composition & method & thermal conductivity [W/(m K)] \\
\hline
KBe2BO3F2 (R32) & experiment & 2.5 \\
W0.802Re0.198 (773 K) & experiment & 54 \\
W2B5 (approximate, 293 K) & experiment & 52 \\
Zr (P63/mmc, α, 300 K) & experiment & 22.7 \\
Sb2Te3 (film, in-plane of film, total, along in film plane, 316 K) & experiment & 4.5 \\
C (Fd-3m, diamond, type IIa natural, 298 K) & experiment & 2000 \\
Al2SiO5 (kyanite, along c, 298 K) & experiment & 17.3 \\
Al (273 to 373 K) & experiment & 221.75 \\
V (298 K) & experiment & 31 \\
Mo (crucible material) & experiment & 146 \\
U (α, 500 K) & experiment & 31.7 \\
Ag (purest, 473 K) & experiment & 412 \\